Experimental results

Researchers measured CoCrO4 (orthorhombic) and found that its unit cell is a = 5.516 Å, b = 8.298 Å, c = 6.219 Å.
Researchers measured Mg(OH)2 (P-3m1, brucite type) and found that its unit cell is c = 4.766 Å.
Researchers measured NbSe2 (3R) and found that its unit cell is a = 3.459 Å.
When (UO2)2P6O17 is measured, the unit cell is a = 8.653 Å, b = 11.092 Å, c = 17.453 Å.